formula	resistivity (lab-measured) [μΩ cm]
Cu0.706Zn0.294 (70 wt% Cu, 350 K)	6.67
Hg (solid, in the basal plane, 100 K)	8.6
Cu (cathode copper, 99.9% Cu)	1.72
Sm (total resistivity, including residual, 100 K)	60.8
Ag0.821Mn0.179 (293 K)	27
Ca70Al28Au2 (amorphous, metallic glass)	220
Rh (cold worked, 293 K)	4.51
Ir	5.299
NiSi2 (film, typical value for thermally formed silicide)	35
K (173.15 K)	3.72
Sc (P63/mmc, hcp (α), along a, 298 K)	64.22
Mo0.885W0.115 (probably heavily worked wire, 293 K)	7.6
SrRuO3 (film, approximate, epitaxial film about 0.1 um thick, 298 K)	200
Fe (printed as conductivity, 273 K)	8.93
Zr (compact ductile metal, 1073 K)	143
Ru (bulk)	7.1
CrB2 (probably sintered sample, 298 K)	56
Ni0.9Rh0.1	28.8
Ag (conductivity, fine silver)	1.67
Al (wire, 293 K)	3.03
Au (300 K)	2.249
Cd (electrical conductivity, 298 K)	7.14
Fe (given as electrical conductivity, 298 K)	10
Zn (conductivity, 293 K)	6.25